Na6Mo7O24(H2O)14 (orthorhombic) by measurement -> unit cell a = 15.626 Å, b = 21.13 Å, c = 10.377 Å
NH4BF4 (BaSO4 type) by measurement -> unit cell a = 9.06 Å, b = 5.64 Å, c = 7.23 Å
CaAl4Si2O10(OH)2 (margarite-2M1, 298 K) by measurement -> unit cell a = 5.1 Å, b = 8.83 Å, c = 19.15 Å
BaSe (Fm-3m, rocksalt) by measurement -> unit cell a = 6.616 Å
Cs2NaBi(NO2)6 (cubic) by measurement -> unit cell a = 11.15 Å
Ni3Sn (P63/mmc, Mg3Cd type, LT, annealed at 700 °C, in Ni-P-Sn multiphase sample) by measurement -> unit cell a = 5.297 Å
Ca3Cr2Si3O12 (Ia-3d, garnet) by measurement -> unit cell a = 11.988 Å
LaFe11.5Si1.5 (Fm-3c, NaZn13 type) by measurement -> unit cell a = 11.469 Å
FClO2 (solid, tentative monoclinic indexing, Z = 4, 77 K) by measurement -> unit cell a = 8.7 Å, b = 6.2 Å, c = 4.7 Å
Sn (I41/amd, β-Sn, white tin, 300 K) by measurement -> unit cell a = 5.82 Å
Gd4B4O11F2 by measurement -> unit cell a = 13.613 Å, b = 4.642 Å, c = 13.741 Å
K2IrF6 (powder, hexagonal) by measurement -> unit cell a = 5.8 Å, c = 4.63 Å
InGaZn5O8 (R-3m, (1,5)-type) by measurement -> unit cell a = 3.28 Å, c = 57.14 Å
HoOsB2 (orthorhombic LuRuB2 type) by measurement -> unit cell a = 5.85 Å, b = 5.286 Å, c = 6.355 Å
Pd17Se15 (powder, cubic, Rh17S15 type, sample described as Pd1.1Se) by measurement -> unit cell a = 10.604 Å
SiC (R3m, 15R) by measurement -> unit cell a = 3.073 Å, c = 37.7 Å
ZnSe (F-43m, sphalerite, 298 K) by measurement -> unit cell a = 5.668 Å
AgTlTe2 (film, AgTlTe2 type (tI8)) by measurement -> unit cell a = 3.92 Å, c = 15.22 Å
Cu2HgI4 (β) by measurement -> unit cell a = 6.08 Å, c = 12.218 Å
Fe7S8 (P3121, pyrrhotite 3C) by measurement -> unit cell a = 6.866 Å, c = 17.046 Å
Ca2Al2(OH)10(H2O)3.2 (C2AH8.2, AFm phase, hexagonal cell) by measurement -> unit cell a = 5.775 Å, c = 65.274 Å
DyNiGa4 (YNiAl4 type) by measurement -> unit cell a = 4.075 Å, b = 15.22 Å, c = 6.555 Å
Sc2Gd3S7 (monoclinic Y5S7 type) by measurement -> unit cell a = 12.41 Å, b = 3.74 Å, c = 11.37 Å
ZnO (P63mc, film, wurtzite, Al-doped, Al/Zn 0.01, sol-gel, annealed at 500 C) by measurement -> unit cell a = 3.244 Å, c = 5.192 Å